Laboratory data

In the laboratory, Dy2O3 shows a melting point of 2350 °C.
In the laboratory, Pb5Ge3O11 shows a melting point of 738 °C.
In the laboratory, Mn2O7 shows a melting point of 6 °C.
According to lab measurements, H2O (ice I) has a melting point of 0 °C.
In the laboratory, TaB2 shows a melting point of 3100 °C.
In the laboratory, MgTi2O5 shows a melting point of 1700 °C.
In the laboratory, RbCdCl3 (congruent) shows a melting point of 505 °C.
According to lab measurements, CsSnCl3 has a melting point of 383 °C.
In the laboratory, BaSO4 (decomposes on melting) shows a melting point of 1580 °C.
According to lab measurements, NiI2(H2O)6 has a melting point of 43 °C.
According to lab measurements, SO3 (alpha) has a melting point of 62 °C.
In the laboratory, CeO2 (Fm-3m, fluorite) shows a melting point of 2340 °C.